Experiment gives Al2O3 (298 K) a Young's modulus of 324 GPa. Experiments find that Al2O3 (sapphire, 4.2 K) has a Young's modulus of 435 GPa. Experiments find that SiC (ceramic, sintered, 293 K) has a Young's modulus of 415 GPa. Experiments find that S (orthorhombic) has a Young's modulus of 19 GPa. Experiments find that Zr0.9Y0.2O2.1 (cubic, static modulus, along [101], 298 K) has a Young's modulus of 180 GPa. Experiment gives Th a Young's modulus of 74 GPa. Experiment gives NaF a Young's modulus of 79 GPa. Experiments find that Ti0.752V0.248 (β, approximate value, Ti-26V mass%) has a Young's modulus of 72 GPa. Experiments find that Si3N4 (P63, β, along a) has a Young's modulus of 280 GPa. Experiments find that Si3N4 (ceramic, typical silicon nitride based cutting tool, 298 K) has a Young's modulus of 300 GPa. Experiments find that Ta (additively manufactured) has a Young's modulus of 168 GPa. Experiments find that Be (hexagonal, 298 K) has a Young's modulus of 302 GPa. Experiment gives LiF a Young's modulus of 110 GPa. Experiments find that BeO has a Young's modulus of 283 GPa. Experiments find that As2Se3 (amorphous) has a Young's modulus of 18 GPa. Experiments find that SiC (β, whisker, supplier's data) has a Young's modulus of 490 GPa. Experiments find that Y (P63/mmc, hcp) has a Young's modulus of 64 GPa. Experiments find that Pu (polycrystal, cast) has a Young's modulus of 98 GPa. Experiments find that Al (polycrystal, piping material, 533 K) has a Young's modulus of 59 GPa. Experiment gives BeO (packaging-grade ceramic) a Young's modulus of 345 GPa. Experiments find that CdS (P63mc, wurtzite) has a Young's modulus of 48 GPa. Experiment gives BaTiO3 (ceramic, 95% dense, 95% pure, pressed and sintered, 294 K) a Young's modulus of 110 GPa. Experiments find that Au (fcc) has a Young's modulus of 72 GPa. Experiment gives FeB a Young's modulus of 539 GPa.